Reported measurements

[measured] SiO2: refractive index = 1.47
[measured] CaMg0.954Ti0.046Al0.091Si1.909O6 (at 589 nm, clinopyroxene, greatest principal value): refractive index = 1.705
[measured] MnAl2O4 (at 589 nm, galaxite, spinel): refractive index = 1.856
[measured] C (Fd-3m, at 589.29 nm, diamond, natural type IIA): refractive index = 2.4173
[measured] AgCl (at 4300 nm): refractive index = 2
[measured] FeO(OH) (at 589 nm, goethite (α), anisotropic crystal): refractive index = 2.39
[measured] Y2O3 (film): refractive index = 1.8
[measured] NaBi(MoO4)2 (I41/a, at 706.5 nm, scheelite type, along c): refractive index = 2.196